Measured properties

Q: What unit cell has been measured for SiO2 (coesite, undoped, about 32 ppmw H2O, 298 K)?
A: a = 7.15 Å, b = 12.39 Å, c = 7.18 Å.